Reported measurements

As measured, Al2O3 (polycrystal, for Ra, 673 to 1673 K) is found to have an activation energy of diffusion of 355 kJ/mol.
As measured, W5Si3 (silicide layer, W in Si powder with NaF activator, for Si, 1628 to 2143 K) is found to have an activation energy of diffusion of 360 kJ/mol.
As measured, Al0.0795Fe0.9205 (polycrystal, for Co) is found to have an activation energy of diffusion of 234 kJ/mol.
Fe (α, for Ag, 973 to 1033 K) was studied experimentally, and its activation energy of diffusion equals 278 kJ/mol.
As measured, CdS (for Cd, 1000 to 1420 K) is found to have an activation energy of diffusion of 193 kJ/mol.
As measured, Al2O3 (Czochralski crystal, for O) is found to have an activation energy of diffusion of 787 kJ/mol.
CdO (for O, 903 to 1128 K) was studied experimentally, and its activation energy of diffusion equals 385 kJ/mol.
W (bcc, second term of two-exponential fit, for W, 1705 to 3409 K) was studied experimentally, and its activation energy of diffusion equals 666 kJ/mol.
As measured, FeB (from parabolic growth of FeB/Fe2B bilayer on pure Fe, for B, along c, 1023 to 1273 K) is found to have an activation energy of diffusion of 177 kJ/mol.
As measured, Ag (for Ar, 873 to 1073 K) is found to have an activation energy of diffusion of 141 kJ/mol.
Ag0.989Tl0.011 (polycrystal, for Tl, 913 to 1073 K) was studied experimentally, and its activation energy of diffusion equals 169 kJ/mol.
As measured, Cu (for P, 847 to 1319 K) is found to have an activation energy of diffusion of 136 kJ/mol.
As measured, Cu (fcc, divacancy term of two-exponential fit, for Cu) is found to have an activation energy of diffusion of 250 kJ/mol.
CaMgSi2O6 (C2/c, diopside, wet conditions, oxygen transported as water, for O) was studied experimentally, and its activation energy of diffusion equals 226 kJ/mol.
As measured, Hf (α, host contains 3% Zr, for Al, 1023 to 1173 K) is found to have an activation energy of diffusion of 357 kJ/mol.
As measured, Cu (Fm-3m, fcc, for Cu) is found to have an activation energy of diffusion of 198 kJ/mol.